What is the band gap of KBiFe2O5? It is around 1.6 eV.

The band gap of copper iron tin sulfide (Cu2FeSnS4) is approximately 1.5 eV.